Measured properties

Al2O3 (R-3c, sapphire) | experimental | elastic constant C55 145 GPa
KNbO3 (orthorhombic) | experimental | elastic constant C55 25 GPa
Na0.71Ca0.29Al1.29Si2.71O8 (plagioclase, twinned natural crystal, treated as monoclinic) | experimental | elastic constant C55 31.4 GPa
Mg1.84Fe0.16SiO4 (olivine, olivine, 92% forsterite, 298 K) | experimental | elastic constant C55 78 GPa
FeSO4(H2O)7 (monoclinic, monoclinic, unique axis along z) | experimental | elastic constant C55 9.6 GPa
Na0.44Ca0.56Al1.56Si2.44O8 (plagioclase, natural An56, finely twinned, treated as monoclinic, X=a Y=b Z=c*) | experimental | elastic constant C55 34.1 GPa
Fe2SiO4 (fayalite, average of four dynamical data sets, 298 K) | experimental | elastic constant C55 46.5 GPa
S (α) | experimental | elastic constant C55 4.28 GPa